Laboratory data

formula	extinction coefficient (experimental)
Pb (film, at 1500 nm, 293 K)	8.24
Cu (at 1000 nm, bulk sample)	6.9334